Laboratory data

By experiment, one obtains for NbN (cubic) a superconducting temperature of 16 K.